Values from experiment

compound, source, Vickers hardness [GPa]
W, experimental, 3.4